Reported measurements

Be2BO3(OH) (at 589 nm, hambergite, mean of principal indices) was studied experimentally, and its refractive index equals 1.587.
Be3Al2Si6O18 (at 589 nm, beryl, along c) was studied experimentally, and its refractive index equals 1.5674.